Values from experiment

By experiment, one obtains for YFe2O4 a Néel temperature of 205 K.
Measurements on Bi0.9Pb0.1Fe0.9Zr0.1O3 (R3c, polycrystal, perovskite) yield a Néel temperature of 635 K.
Measurements on UPt3 yield a Néel temperature of 5.8 K.
By experiment, one obtains for Mn3Zn0.96N (antiperovskite, approximate, first-order transition) a Néel temperature of 185 K.
By experiment, one obtains for Cu2Fe2Ge4O13 a Néel temperature of 39 K.
Measurements on FeF2 (body-centred tetragonal Fe lattice) yield a Néel temperature of 79 K.
Measurements on Dy2O2S yield a Néel temperature of 5.12 K.
By experiment, one obtains for H2IrCl6(H2O)6 a Néel temperature of 2.32 K.
By experiment, one obtains for Yb0.7Nd0.3FeO3 a Néel temperature of 647 K.
By experiment, one obtains for Fe3(PO4)2(H2O)8 (long-range order) a Néel temperature of 8.8 K.
Measurements on LaMnO3 (orthorhombic perovskite) yield a Néel temperature of 130 K.
By experiment, one obtains for FeO a Néel temperature of 183 K.
By experiment, one obtains for YBa2Cu3O6 (lightly Fe-doped at Cu(1) sites) a Néel temperature of 420 K.
By experiment, one obtains for FePt0.5Ir0.5 (powder, CuAuI type) a Néel temperature of 505 K.
By experiment, one obtains for CrSBr (bulk transport device C) a Néel temperature of 133 K.
Measurements on HoFe6Ge6 yield a Néel temperature of 473 K.
Measurements on Ta2Mn4O9 yield a Néel temperature of 104 K.
By experiment, one obtains for NpBi (Fm-3m, NaCl type) a Néel temperature of 192.5 K.
By experiment, one obtains for Er (P63/mmc, hcp, onset of longitudinal sinusoidal order) a Néel temperature of 85 K.
By experiment, one obtains for Dy3Al5O12 (Ia-3d, garnet) a Néel temperature of 2.537 K.
Measurements on BaCuO2.1 (body-centered cubic, approximate; He-annealed, oxygen excess 0.1±0.1; only Cu6 ring clusters order) yield a Néel temperature of 15 K.
Measurements on LaCrO3 yield a Néel temperature of 295 K.
Measurements on La1.875Ba0.125CuO4 (powder, approximate, onset of line broadening, c-axis-aligned powder) yield a Néel temperature of 40 K.
Measurements on Fe0.65Mn0.35 (fcc) yield a Néel temperature of 440 K.
Measurements on YMnO3 (P63cm, hexagonal, approximate) yield a Néel temperature of 80 K.
By experiment, one obtains for FeCl3 (spiral magnetic order, zero field) a Néel temperature of 8.76 K.
Measurements on Sm1.85Ce0.15CuO4 (T' structure, Sm moment ordering, approximate, in superconducting state) yield a Néel temperature of 4.9 K.
Measurements on CePdAl yield a Néel temperature of 2.7 K.
Measurements on CrSBr (FeOCl type, bulk, A-type) yield a Néel temperature of 132 K.
Measurements on BaCo2(PO4)2 (polycrystal, trigonal BaMg2(AsO4)2 type, helical structure, coexisting with collinear antiferromagnetic one) yield a Néel temperature of 3.8 K.
Measurements on HoAs (Fm-3m, NaCl type) yield a Néel temperature of 4.8 K.
By experiment, one obtains for SrRu2O6 a Néel temperature of 560 K.